Experimental results

composition	optical gap (lab-measured) [eV]
CdO (table mostly from optical gaps)	2.1
CdS (film, electrodeposited, annealed at 400 C, optical absorption)	2.4
Si (amorphous, film, Tauc gap, RF-sputtered at high Ar pressure, Tauc plot)	1.4
(In0.36Ga0.64)2O3 (film, co-sputtered)	4.0